Laboratory data

formula & method & electron mass [m_e] \\
\hline
Ar (solid, from Wannier series of Xe impurity) & experiment & 0.5 \\
Eu8Ga16Ge30 (Pm-3n, β, type I clathrate, n-type, deduced from transport) & experiment & 3.2 \\
Si & experiment & 0.322 \\
GaSb (zincblende) & experiment & 0.0412 \\